Y2Ti2O7 (Fd-3m, pyrochlore, for Ti-O) was studied experimentally, and its bond length equals 1.953 Å.
Nb (for Nb-Nb) was studied experimentally, and its bond length equals 2.86 Å.
As measured, RbNiCl3 (mean of 12 neighbours, for Rb-Cl) is found to have a bond length of 3.56 Å.
Ca2P2O7 (α, average, bridging O, for P-O) was studied experimentally, and its bond length equals 1.6 Å.
P (black (A17), within the layers, for P-P) was studied experimentally, and its bond length equals 2.25 Å.
As measured, SiO2 (amorphous, film, thermal oxide on silicon, for Si-O) is found to have a bond length of 1.62 Å.
ICl (β, one of two inequivalent molecules, for I-Cl) was studied experimentally, and its bond length equals 2.44 Å.
Al2SiO4F1.8(OH)0.2 (triclinic topaz, mean of fourth of four non-equivalent SiO4 tetrahedra, for Si-O) was studied experimentally, and its bond length equals 1.634 Å.
CaNH4P3O9 (P-6c2, benitoite type, for Ca-O) was studied experimentally, and its bond length equals 2.329 Å.
Rh(NH3)5Cl3 (Cl bonded to Rh, for Rh-Cl) was studied experimentally, and its bond length equals 2.4 Å.
As measured, SiO2 (P3221, α-quartz, for Si-O) is found to have a bond length of 1.62 Å.
FeSe (P63/mmc, NiAs type, for Fe-Se) was studied experimentally, and its bond length equals 2.55 Å.
As measured, ThSb (Fm-3m, NaCl type (B1), for Th-Sb) is found to have a bond length of 3.159 Å.
CuCl2 (four short bonds, for Cu-Cl) was studied experimentally, and its bond length equals 2.3 Å.
K2AlF5 (Pbcn, K2AlF5-2, shortest K-F, K(2)-F(4), for K-F, 293 K) was studied experimentally, and its bond length equals 2.583 Å.
KTaO3 (Pm-3m, cubic perovskite, for Ta-O) was studied experimentally, and its bond length equals 1.9942 Å.